Experimental results

## AgBr
Experimental results
optical gap: 2.8 eV

## In2S3 (γ, Sb-doped, absorption, 300 K)
Experimental results
optical gap: 1.44 eV

## CdS0.64Te0.36 (film, direct, co-sputtered, optical absorption)
Experimental results
optical gap: 1.8 eV

## InSb (approximate; linear fit extrapolated to 0 K, optical absorption, 0 K)
Experimental results
optical gap: 0.23 eV

## GaAs (F-43m, zincblende, absorption edge, 300 K)
Experimental results
optical gap: 1.43 eV

## Cu2O (film, SILAR film, bath pH 7.33, 1130 nm thick)
Experimental results
optical gap: 2.15 eV

## Ga2O3 (mostly optical data, may exceed electronic gap)
Experimental results
optical gap: 4.6 eV

## InGaZnO4 (amorphous, film, pulsed laser deposited film, approximate)
Experimental results
optical gap: 3.0 eV

## Cu0.205Zn0.1618Sn0.122S0.0928Se0.4185 (film, solar cell absorber on soda-lime glass, composition by EDX, Tauc plot from EQE)
Experimental results
optical gap: 1.16 eV

## Li0.312V2O5 (film, indirect, polycrystalline, 5 nm grains, optical absorption extrapolation)
Experimental results
optical gap: 2.69 eV

## Se (amorphous, approximate, from linear absorption law, excitonic edge, optical absorption)
Experimental results
optical gap: 2.1 eV

## Bi2S3 (film, RF-sputtered at 200 C, Tauc plot)
Experimental results
optical gap: 1.13 eV

## AgInSe2 (I-42d, film, chalcopyrite, direct allowed, substrate at 523 K, 12 nm crystallites, optical absorption)
Experimental results
optical gap: 1.22 eV

## TiO2 (amorphous, film, direct Tauc fit, spin-coated, as deposited, porous, Tauc plot)
Experimental results
optical gap: 3.88 eV

## In2O3 (film, ultrathin 2D film printed from liquid metal, Tauc plot)
Experimental results
optical gap: 3.1 eV

## TiO2 (I41/amd, film, anatase, two layers, 95 nm, annealed at 600 C, 33% porosity, Tauc plot)
Experimental results
optical gap: 3.5 eV